In the laboratory, Ba4NaSb3O12 (cubic, at 1 MHz) shows a static permittivity of 15. In the laboratory, ZnMnW2O8 (ceramic, microwave frequency) shows a static permittivity of 14. In the laboratory, KTa0.65Nb0.35O3 (film, doped with 6% MgO, thin film) shows a static permittivity of 320. According to lab measurements, MgO (ceramic, at 1 MHz, weak field, 298 K) has a static permittivity of 8.2. In the laboratory, CePO4 (ceramic, at microwave frequency) shows a static permittivity of 12. In the laboratory, ZrV2O7 (ceramic, above 10 MHz, ceramic with some porosity, 298 K) shows a static permittivity of 16. In the laboratory, SiO2 (quartz, Y-cut, shear-mode transducer, in the basal plane) shows a static permittivity of 4.6. In the laboratory, PbSO4 (anglesite, field along vibration direction of least refractive index, least principal value) shows a static permittivity of 28. According to lab measurements, SmTiTaO6 (ceramic, microwave frequency) has a static permittivity of 42. According to lab measurements, MgO (ceramic) has a static permittivity of 8. In the laboratory, HfO2 (film, approximate value, gate dielectric) shows a static permittivity of 25. In the laboratory, ZnSe (F-43m, zincblende) shows a static permittivity of 8. According to lab measurements, GaPO4 (low-temperature form, point group 32, clamped, along c, 298 K) has a static permittivity of 6.6. According to lab measurements, CaEu0.5Nb0.5O3 (ceramic, microwave frequency) has a static permittivity of 25. According to lab measurements, S (orthorhombic (rhombic), along a) has a static permittivity of 3.8. In the laboratory, Al2O3 (ceramic, at 1 MHz, 99.5 wt% alumina ceramic) shows a static permittivity of 9.7. In the laboratory, BaTiO3 (ceramic, tetragonal, large-grained, freely twinned, 298 K) shows a static permittivity of 1400. In the laboratory, Pb0.5Ca0.5Al0.5Nb0.5O3 (ceramic, perovskite, at microwave frequencies) shows a static permittivity of 30. According to lab measurements, Li0.25Nd0.75Mg0.25Ti0.75O3 (Pnma, ceramic, perovskite, microwave frequency, 98.5% dense) has a static permittivity of 43. According to lab measurements, SiO2 (quartz, static (infinite wavelength), in the basal plane) has a static permittivity of 4.4. In the laboratory, (CaTiO3)0.67(NdAlO3)0.33 (ceramic, perovskite, at microwave frequency) shows a static permittivity of 42. According to lab measurements, La3Ga5SiO14 (P321, langasite, in the basal plane) has a static permittivity of 19. According to lab measurements, K0.5Na0.5NbO3 (flux grown) has a static permittivity of 412. In the laboratory, Bi6Zn2Nb4O21 (C2/c, ceramic, β, monoclinic zirconolite, at 1 MHz) shows a static permittivity of 80. In the laboratory, KH2PO4 (point group -42m, in the basal plane, 298 K) shows a static permittivity of 45. According to lab measurements, Si3N4 (amorphous, film, sputtered) has a static permittivity of 6.5. According to lab measurements, Ca10(PO4)6F2 (apatite, in the basal plane) has a static permittivity of 10. According to lab measurements, PbCl2 (at 500 kHz, 293 K) has a static permittivity of 34. In the laboratory, Bi2Zn0.6667Ta1.3333O7 (ceramic, at microwave frequency) shows a static permittivity of 66. In the laboratory, BN (pyrolytic, along c) shows a static permittivity of 3.4. According to lab measurements, SrTiO3 (at 100 Hz-100 kHz, 298 K) has a static permittivity of 306. In the laboratory, RbBr (Fm-3m, NaCl type) shows a static permittivity of 4.9.